Experimental results

According to lab measurements, NiCl2 (298.16 K) has a heat capacity of 17.13 cal/(mol K).
In the laboratory, PuH2 (298 K) shows a heat capacity of 9.325 cal/(mol K).
In the laboratory, AlF3 (mean over range, 288 to 326 K) shows a heat capacity of 19.3 cal/(mol K).
According to lab measurements, K (298 K) has a heat capacity of 7.1 cal/(mol K).